In the laboratory, LiIO3 (for I-O) shows a bond length of 1.817 Å.
According to lab measurements, Y (P63/mmc, hcp (A3), for Y-Y, 298 K) has a bond length of 3.556 Å.
According to lab measurements, Na1.67Mg0.67Al10.33O17 (β″-alumina, Al(3)-O(4), octahedral site, for Al-O) has a bond length of 1.947 Å.
According to lab measurements, OsAs2 (loellingite, four of the six metal-anion bonds, for Os-As, 298 K) has a bond length of 2.477 Å.
According to lab measurements, KCrS2 (shortest Cr-Cr distance, not a Cr-S bond, for Cr-Cr) has a bond length of 3.62 Å.
According to lab measurements, FeCr2S4 (Fd-3m, spinel, for Cr-S) has a bond length of 2.403 Å.
According to lab measurements, CuS (P63/mmc, covellite, for S-S) has a bond length of 2.094 Å.
In the laboratory, C (diamond, for C-C) shows a bond length of 1.54 Å.
In the laboratory, (NH4)2Ru(NO)Cl5 (Cl trans to NO, for Ru-Cl) shows a bond length of 2.357 Å.
In the laboratory, Cr (bcc, for Cr-Cr, 293 K) shows a bond length of 2.498 Å.
According to lab measurements, Tb (α, hP2, for Tb-Tb, 298 K) has a bond length of 3.528 Å.
In the laboratory, Cs2Ti3Nb12Cl27O8 (mean, inner O ligand, for Nb-O) shows a bond length of 2.001 Å.